Values from experiment

composition, source, refractive index
"FeSO4(H2O)7 (P21/c, at 589 nm, melanterite, greatest principal value)", lab-measured, 1.484
"NH4H2PO4 (n_infinity, electronic long-wavelength limit, in the basal plane)", lab-measured, 1.516
"SiO2 (amorphous, film, approximate, visible range)", lab-measured, 1.47
"CaTiO3 (at 590 nm, orthorhombic perovskite, least principal value)", lab-measured, 2.3
"BaB2O4 (at 404.66 nm, β, along c)", lab-measured, 1.568
"Be2SiO4 (at 589 nm, phenacite, birefringent)", lab-measured, 1.65
"Be2(OH)(BO3) (Pbca, at 589 nm, hambergite, natural crystal, Madagascar, greatest principal value)", lab-measured, 1.6278
"Al2O3 (film, at 550 nm, substrate at 40 C)", lab-measured, 1.54